Values from experiment

[measured] GaAs (n-type bulk, resistivity 173 ohm cm): electron mobility = 4400 cm²/(V s)
[measured] Bi2Te3 (polycrystal, 2.8e+19 carriers per cm³, n-type, hydrothermal nanopowder hot-pressed at 623 K, Hall, 298 K): electron mobility = 92 cm²/(V s)
[measured] PtSb2 (Pa-3, pyrite, maximum of Hall mobility, Hall, 50 K): electron mobility = 2100 cm²/(V s)
[measured] SiC (6H, in the basal plane, 298 K): electron mobility = 450 cm²/(V s)
[measured] GaP (5e+11 carriers per cm³, n-type, not intentionally doped, best samples, nitrogen present, Hall, 77 K): electron mobility = 2000 cm²/(V s)
[measured] Ge (pure (intrinsic) material, 300 K): electron mobility = 3800 cm²/(V s)
[measured] CdIn2S4 (4.6e+16 carriers per cm³, grown with S excess, Hall, 125 K): electron mobility = 56 cm²/(V s)
[measured] InSb (highest reported, 300 K): electron mobility = 80000 cm²/(V s)
[measured] ZnS (majority carrier, lightly doped, 300 K): electron mobility = 120 cm²/(V s)
[measured] Sn (gray tin, heavy electron, lightly doped, 270 K): electron mobility = 3000 cm²/(V s)
[measured] C (Fd-3m, diamond, natural type IIa, photoexcited carriers, Hall, 298 K): electron mobility = 2800 cm²/(V s)
[measured] In2O3 (film, 2.5e+20 carriers per cm³, Zr-doped, spray deposited, Hall): electron mobility = 74 cm²/(V s)